ZrSiO4 (at 590 nm, zircon, low zircon, in the basal plane) by measurement -> refractive index 1.92
Mg2P2O7 (at 589 nm, monoclinic) by measurement -> refractive index 1.604